Values from experiment

formula, source, unit cell
CeAl2, experimental, a = 8.06 Å